InAs (F-43m, zincblende) by measurement -> electron mass 0.0239 m_e
CdS (polaron, H parallel c, photon energy 6.36 meV, transverse, 3 K) by measurement -> electron mass 0.17 m_e
PbSe (transverse) by measurement -> electron mass 0.04 m_e
GaP0.25As0.75 (5.7e+18 carriers per cm³, n-type, 300 K) by measurement -> electron mass 0.15 m_e
Ge (density-of-states, single valley) by measurement -> electron mass 0.22 m_e
PbS (n-type, heavily doped 6.6e18 to 1.35e20 cm-3) by measurement -> electron mass 0.16 m_e
InSb (density-of-states, per valley, 300 K) by measurement -> electron mass 0.0136 m_e
CdSe (hexagonal (C6v)) by measurement -> electron mass 0.13 m_e
GaAs (density-of-states, 300 K) by measurement -> electron mass 0.067 m_e
CdSe (average weighted mass) by measurement -> electron mass 0.13 m_e
GaAs (from low-temperature measurements) by measurement -> electron mass 0.067 m_e
AlSb (transverse) by measurement -> electron mass 0.23 m_e
SiO2 (amorphous, film, tunnelling effective mass, thermally grown thin oxide) by measurement -> electron mass 0.5 m_e
SnO2 (film, 1.2e+20 carriers per cm³, F-doped, optical mass, 298 K) by measurement -> electron mass 0.26 m_e
Mg2Si (density-of-states, n-type doped, single parabolic band analysis, average of several sources, 298 K) by measurement -> electron mass 1.1 m_e
InSb (approximate value) by measurement -> electron mass 0.013 m_e